Reported measurements

As measured, MgSO4(H2O)4 (water-sulfate bond with O...O 2.73 A, for O-H) is found to have a bond length of 0.98 Å.

Sn2F3BF4 (P21/c, for Sn-F) was studied experimentally, and its bond length equals 2.1 Å.

LaP2 (Cc, high-temperature LaAs2 type, for P-P) was studied experimentally, and its bond length equals 2.2 Å.

H2O (ice I, for O-H, 100 K) was studied experimentally, and its bond length equals 1 Å.

As measured, CaGa2 (AlB2 type, for Ga-Ga) is found to have a bond length of 2.5 Å.

As measured, Au4Cl8 (bridging Au(III)-Cl, for Au-Cl) is found to have a bond length of 2.3 Å.

CdS (F-43m, zincblende, from the lattice constant, for Cd-S) was studied experimentally, and its bond length equals 2.5 Å.

As measured, Sn (tetrahedrally bonded form, for Sn-Sn) is found to have a bond length of 2.8 Å.

Fe3Se4 (C2/m, powder, monoclinic, pseudo NiAs type, shortest, Fe(2)-Se(2), for Fe-Se, 372 K) was studied experimentally, and its bond length equals 2.4 Å.

Mg28Ge10O48 (Pbam, Ge(3)-O(4), tetrahedral Ge, for Ge-O) was studied experimentally, and its bond length equals 1.7 Å.

Lu (P63/mmc, hcp, for Lu-Lu, 293 K) was studied experimentally, and its bond length equals 3.4 Å.

As measured, Ge2Sb2Te5 (P-3m1, hexagonal, between adjacent Te layers, for Te-Te) is found to have a bond length of 3.8 Å.

Be3N2 (P63/mmc, beta, hexagonal, Be(1) site, trigonal planar, for Be-N) was studied experimentally, and its bond length equals 1.6 Å.

Mg2SiO4 (Pnma, forsterite, average over Mg1 site polyhedron, for Mg-O) was studied experimentally, and its bond length equals 2.1 Å.

Ru (to 6 neighbours in same close-packed layer, for Ru-Ru, 298 K) was studied experimentally, and its bond length equals 2.7 Å.

TiO2 (P42/mnm, rutile, for Ti-O) was studied experimentally, and its bond length equals 1.9 Å.